Reported measurements

When Rh (film, at 500 nm, evaporated) is measured, the reflectance is 77.4 %.
Researchers measured PdCuBiS3 (Pnma, at 470 nm, malyshevite, R1 polarisation) and found that its reflectance is 34.1 %.
When Cu3AsS4 (I-42m, at 370 nm, luzonite, mean over grains, unpolarised, natural mineral) is measured, the reflectance is 27.8 %.
When SiC ((0001) face, at 546 nm, 298 K) is measured, the reflectance is 20.7 %.